Values from experiment

[experimental] Ag0.9323Sn0.0677 (for Ag): diffusion prefactor D0 = 0.16 cm²/s
[experimental] Al (for Cu): diffusion prefactor D0 = 0.444 cm²/s
[experimental] SiO2 (quartz, dry, for O): diffusion prefactor D0 = 3e-07 cm²/s
[experimental] Fe (Im-3m, polycrystal, α, paramagnetic, for Co, 1044 to 1177 K): diffusion prefactor D0 = 118 cm²/s